Experimental results

[measured] Fe0.5Co0.1Ni0.4 (653 K): magnetic anisotropy constant = 0.0007 MJ/m³
[measured] Gd2Co17 (R-3m, Th2Zn17 type, K1, 298 K): magnetic anisotropy constant = -0.27 MJ/m³
[measured] PbFe12O19 (P63/mmc, magnetoplumbite, 298 K): magnetic anisotropy constant = 0.22 MJ/m³
[measured] MnFe2O4 (bulk value, magnitude only): magnetic anisotropy constant = 0.004 MJ/m³
[measured] Fe0.10Co0.30Ni0.60 (Fm-3m, fcc, K1; alloy percentages not stated as at.% or wt.%, 476 K): magnetic anisotropy constant = -0.00175 MJ/m³
[measured] Gd (coefficient of sin^2(theta), zero pressure, 77 K): magnetic anisotropy constant = -0.038 MJ/m³
[measured] Fe2O3 (γ, K1, 298 K): magnetic anisotropy constant = -0.005 MJ/m³
[measured] Co (P63/mmc, hcp, 0 K): magnetic anisotropy constant = 0.67 MJ/m³
[measured] Co (298 K): magnetic anisotropy constant = 0.43 MJ/m³
[measured] Y2Co17 (uniaxial K1): magnetic anisotropy constant = -0.34 MJ/m³
[measured] Fe0.5Co0.5 (293 K): magnetic anisotropy constant = -0.0068 MJ/m³
[measured] Ni (fcc, K1, cubic, 0 K): magnetic anisotropy constant = -0.126 MJ/m³
[measured] Y2Co14B (293 K): magnetic anisotropy constant = -1.4 MJ/m³
[measured] BaCo1.5Fe16.5O27 (P63/mmc, W-type hexaferrite, K1, 290 K): magnetic anisotropy constant = -0.066 MJ/m³
[measured] Y3Fe5O12 (K1, 298 K): magnetic anisotropy constant = -0.0006 MJ/m³
[measured] Co2MnSi (film, cubic anisotropy, magnitude only, in-plane easy axis [110], (001) epitaxial annealed film): magnetic anisotropy constant = 0.009 MJ/m³
[measured] Fe0.1Co0.2Ni0.7 (K1; composition in %, 293 K): magnetic anisotropy constant = -0.0029 MJ/m³
[measured] GdCo2Fe2B (K1, 4.2 K): magnetic anisotropy constant = -0.165 MJ/m³
[measured] Co (Fm-3m, film, fcc, 298 K): magnetic anisotropy constant = -0.057 MJ/m³
[measured] Fe3O4 (magnetite, K1, 298 K): magnetic anisotropy constant = -0.0122 MJ/m³
[measured] Co (K1, 298 K): magnetic anisotropy constant = 0.41 MJ/m³
[measured] Y3Fe5O12 (K1, doped with 0.23 wt% Ru and 0.14 wt% Zn, 295 K): magnetic anisotropy constant = 0.0027 MJ/m³
[measured] BaFe12O19 (hexagonal, 298 K): magnetic anisotropy constant = 0.33 MJ/m³
[measured] Co0.73Fe2.27O4 (K1, from torque curves corrected for lack of saturation): magnetic anisotropy constant = 0.43 MJ/m³
[measured] Sm2Fe17N2.9 (298 K): magnetic anisotropy constant = 8.9 MJ/m³
[measured] Y3Fe5O12 (garnet, K1, 77 K): magnetic anisotropy constant = -0.0023 MJ/m³
[measured] BaFe17ZnO27 (K1, hexagonal ferrite, 298 K): magnetic anisotropy constant = 0.24 MJ/m³
[measured] Mn0.58Zn0.38Fe2.04O4 (295 K): magnetic anisotropy constant = -0.0002 MJ/m³
[measured] Co (hexagonal, 97 K): magnetic anisotropy constant = 0.79 MJ/m³
[measured] Fe3O4 (Fd-3m, spinel, 300 K): magnetic anisotropy constant = -0.013 MJ/m³
[measured] Mn0.57Ni0.20Fe2.20O4 (295 K): magnetic anisotropy constant = -0.0028 MJ/m³
[measured] BaCo0.75Zn0.75Fe16.5O27 (W-type hexaferrite, 300 K): magnetic anisotropy constant = -0.04 MJ/m³